| Material | E_g (eV) |
|---|---|
| AgTlTe2 | 0.6 |
| AgInTe2 | 0.96 |